- Sc (enthalpy of formation of gaseous atoms): cohesive energy (measured) 90 kcal/mol
- LiF: cohesive energy (measured) 199 kcal/mol
- Pt (standard enthalpy of formation of gaseous atoms): cohesive energy (measured) 135 kcal/mol
- Sr (Fm-3m, ccp, enthalpy of atomization, 298 K): cohesive energy (measured) 39.1 kcal/mol
- Tb (heat of formation of gaseous atoms): cohesive energy (measured) 87 kcal/mol
- Mo (heat of sublimation, 298 K): cohesive energy (measured) 155.5 kcal/mol
- Zn (enthalpy of atomization at 298.15 K, 298 K): cohesive energy (measured) 30.85 kcal/mol
- BeO: cohesive energy (measured) 281 kcal/mol
- Ir (Fm-3m, fcc, heat of sublimation): cohesive energy (measured) 155 kcal/mol
- CaCl2: cohesive energy (measured) 291.5 kcal/mol
- Co (heat of atomization): cohesive energy (measured) 101.5 kcal/mol
- Mo (sublimation to monatomic vapour, 298 K): cohesive energy (measured) 160 kcal/mol